{"formula": "Fe83B17 (amorphous, first peak of radial distribution function, for Fe-Fe)", "source": "experimental", "bond length [Å]": 2.6}
{"formula": "(NH4)2H2P2O7 (external oxygen E1, for P-O)", "source": "experimental", "bond length [Å]": 1.5}
{"formula": "WSBr4 (shorter of the listed distances for this pair, for W-Br)", "source": "experimental", "bond length [Å]": 2.5}
{"formula": "K8Nb7P7O39 (P-1, shortest at K3 site, average structure of modulated phase, for K-O, 293 K)", "source": "experimental", "bond length [Å]": 2.8}
{"formula": "MnBi (NiAs type, for Mn-Bi)", "source": "experimental", "bond length [Å]": 2.9}
{"formula": "(XeF5)(AsF6) (P21/c, equatorial F, for Xe-F)", "source": "experimental", "bond length [Å]": 1.8}
{"formula": "Al2TiO5 (pseudobrookite, shortest of several Ti-O distances, for Ti-O)", "source": "experimental", "bond length [Å]": 1.9}
{"formula": "BaSn(PO4)2 (C2/m, yavapaiite type, shortest of several distances, for P-O, 298 K)", "source": "experimental", "bond length [Å]": 1.5}